{"formula": "Eu2O3 (O 1s, average of database entries, for O)", "source": "experimental", "core-level binding energy [eV]": 530.8}
{"formula": "Cu3AsS4 (Pmn21, enargite, S 2p3/2, natural mineral surface, for S)", "source": "experimental", "core-level binding energy [eV]": 161.9}
{"formula": "Mo0.8Re0.2S2 (3d5/2, Mo adjacent to a Re atom, for Mo)", "source": "experimental", "core-level binding energy [eV]": 229.3}
{"formula": "In2O3 (film, 1s, for O)", "source": "experimental", "core-level binding energy [eV]": 529.38}
{"formula": "SiO2 (amorphous, film, O 1s, thin oxide on cleaned Si wafer, for O)", "source": "experimental", "core-level binding energy [eV]": 532.84}
{"formula": "Cd (4p, for Cd)", "source": "experimental", "core-level binding energy [eV]": 67}
{"formula": "TaC0.90 (disordered, 1s, for C)", "source": "experimental", "core-level binding energy [eV]": 283.05}
{"formula": "Tl2O (4f7/2, for Tl)", "source": "experimental", "core-level binding energy [eV]": 118.6}
{"formula": "Ni(OH)2 (P-3m1, β, 2p3/2, uncharged electrode material, C 1s reference 284.6 eV, for Ni)", "source": "experimental", "core-level binding energy [eV]": 856}
{"formula": "NiCo2O4 (spinel, Ni 2p3/2, Ni2+ component, for Ni)", "source": "experimental", "core-level binding energy [eV]": 854.6}
{"formula": "Cu2ZnSnS4 (2p3/2, second peak, tentatively disordered Cu, for Cu)", "source": "experimental", "core-level binding energy [eV]": 932.79}
{"formula": "FeS2 (film, 2p1/2, component in mixed corrosion film on steel, for S)", "source": "experimental", "core-level binding energy [eV]": 164.17}
{"formula": "NiAl2O4 (1s, for O)", "source": "experimental", "core-level binding energy [eV]": 530.6}
{"formula": "CeO2 (3d3/2, peak listed as main, other multiplet peaks at 900.4 and 916.6 eV, for Ce)", "source": "experimental", "core-level binding energy [eV]": 906.7}
{"formula": "Cu23.2Zn13Sn12.7Se15S36.1 (powder, 3d5/2, argon-ion etched surface, for Sn)", "source": "experimental", "core-level binding energy [eV]": 486.1}
{"formula": "LiF (1s, for F)", "source": "experimental", "core-level binding energy [eV]": 686.3}